Experimental results

Zn (293 K) by measurement -> resistivity 5.68 μΩ cm
Y3C0.9 by measurement -> resistivity 130 μΩ cm
Hf (273 K) by measurement -> resistivity 29.4 μΩ cm
Pt (pure, annealed, 273 K) by measurement -> resistivity 9.81 μΩ cm
Au (773 K) by measurement -> resistivity 6.8 μΩ cm
Tm (ideal, residual resistivity subtracted, 250 K) by measurement -> resistivity 55 μΩ cm
Os (273 K) by measurement -> resistivity 8.3 μΩ cm
Fe0.51Ni0.49 (composition converted from 50 wt% Ni) by measurement -> resistivity 46 μΩ cm
GdB4 (298 K) by measurement -> resistivity 31 μΩ cm
SN ((SN)x chain polymer, dc conductivity, approximate, along chain axis) by measurement -> resistivity 588 μΩ cm
K (Im-3m, bcc, 295 K) by measurement -> resistivity 7.1 μΩ cm
ZrC (Fm-3m, NaCl type, 298 K) by measurement -> resistivity 70 μΩ cm
Th (ideal pure strain-free limit, residual resistivity subtracted, 273 K) by measurement -> resistivity 13 μΩ cm
EuCu2P2 (I4/mmm, polycrystal, ThCr2Si2 type, cold-pressed and annealed, about 13% Cu-deficient, 298 K) by measurement -> resistivity 134 μΩ cm
W2C (hexagonal) by measurement -> resistivity 75.7 μΩ cm
Au (commercially pure metal, 293 K) by measurement -> resistivity 2.2 μΩ cm
Am (298 K) by measurement -> resistivity 68 μΩ cm
Al (at 0.95 of melting temperature) by measurement -> resistivity 10.3 μΩ cm
Bi (rhombohedral, 298 K) by measurement -> resistivity 119 μΩ cm
TiN (ceramic, sintered body, 293 K) by measurement -> resistivity 22 μΩ cm
Fe0.923Si0.077 by measurement -> resistivity 57 μΩ cm
Cu0.480Ni0.520 (50 wt% Cu, 400 K) by measurement -> resistivity 49.5 μΩ cm
Al70Ni15Co15 (decagonal quasicrystal, in quasiperiodic plane, in the basal plane, 298 K) by measurement -> resistivity 164 μΩ cm
NbSi2 (film, furnace-grown from metal on poly-Si) by measurement -> resistivity 50 μΩ cm
Cu (cubic, 293 K) by measurement -> resistivity 1.68 μΩ cm
Y by measurement -> resistivity 55 μΩ cm
Ce by measurement -> resistivity 75.2 μΩ cm
Cu (80 K) by measurement -> resistivity 0.215 μΩ cm
Ta (Im-3m, bcc, 283 K) by measurement -> resistivity 12.9 μΩ cm
UBe13 (cubic, 300 K) by measurement -> resistivity 107 μΩ cm
Al0.989Mg0.011 (polycrystal, 273 K) by measurement -> resistivity 2.96 μΩ cm
Na (293 K) by measurement -> resistivity 4.65 μΩ cm